Experimental results

| formula | resistivity [μΩ cm], measured |
|---|---|
| Cu0.946Ni0.054 (alloy, composition converted from wt%, 400 K) | 8.6 |